CaMgSi2O6 (diopside, isothermal, 298 K) | experimental | bulk modulus 114.4 GPa
K3C60 (cubic, 300 K) | experimental | bulk modulus 28 GPa
Al (Fm-3m, fcc, 298 K) | experimental | bulk modulus 72.2 GPa
MgSiO3 (perovskite, adiabatic) | experimental | bulk modulus 266 GPa